Reported measurements

formula, source, magnetic order
LaFeO3 (distorted perovskite), measured, antiferromagnetic
RbMnF3 (simple cubic antiferromagnet), measured, antiferromagnetic
"Eu (cubic, spiral)", measured, antiferromagnetic
GdBa2Cu3O7 (oxygen content 7-y), measured, antiferromagnetic